Measured properties

## MnSe (Fm-3m, NaCl type, fcc type 2)
Measured results
magnetic order: antiferromagnetic

## MnAu2 (atomically ordered)
Measured results
magnetic order: antiferromagnetic

## Pd3Mn
Measured results
magnetic order: antiferromagnetic

## ErSb (ferromagnetic {111} sheets, alternately aligned)
Measured results
magnetic order: antiferromagnetic

## TbAu2In (Fm-3m, L2_1 (Heusler))
Measured results
magnetic order: antiferromagnetic

## CrN (bulk sample, below the Neel temperature)
Measured results
magnetic order: antiferromagnetic

## DyNiSn
Measured results
magnetic order: antiferromagnetic

## KNiF3 (cubic)
Measured results
magnetic order: antiferromagnetic

## Na2NiFeF7 (weberite type)
Measured results
magnetic order: ferrimagnetic

## YbBa2Cu3O7 (rare-earth sublattice)
Measured results
magnetic order: antiferromagnetic

## MnCl2 (anhydrous)
Measured results
magnetic order: antiferromagnetic

## LaMnO3 (orthorhombic distorted perovskite, ferromagnetic in-plane)
Measured results
magnetic order: antiferromagnetic

## LuCu3Fe4O12 (perovskite)
Measured results
magnetic order: ferrimagnetic

## LaSr2Mn2O7
Measured results
magnetic order: antiferromagnetic

## FeO (halite, rhombohedrally distorted)
Measured results
magnetic order: antiferromagnetic

## Fe0.67Ti0.33OF (P42/mnm, rutile)
Measured results
magnetic order: antiferromagnetic

## ErPdSn
Measured results
magnetic order: antiferromagnetic

## HoMo6S8 (reentrant superconductor, normal below Curie temperature)
Measured results
magnetic order: ferromagnetic

## CeCo3H4
Measured results
magnetic order: ferromagnetic

## ErFe2H3.5 (fanned)
Measured results
magnetic order: ferrimagnetic

## Cr (Im-3m, bcc, bulk)
Measured results
magnetic order: antiferromagnetic

## ErAs (film, type II ordering, epitaxial layers in GaAs)
Measured results
magnetic order: antiferromagnetic

## MnGaGe
Measured results
magnetic order: ferromagnetic

## Fe2Ti (P63/mmc, MgZn2 type)
Measured results
magnetic order: antiferromagnetic

## Dy (helical phase at higher temperature)
Measured results
magnetic order: ferromagnetic

## Fe0.57Mn0.43 (film, body-centred tetragonal, strained 1.3 nm layers in superlattice with Ir(100), 10 K)
Measured results
magnetic order: ferromagnetic

## CrPt (ordered alloy)
Measured results
magnetic order: antiferromagnetic

## FePSe3 (R3, FePSe3 type)
Measured results
magnetic order: antiferromagnetic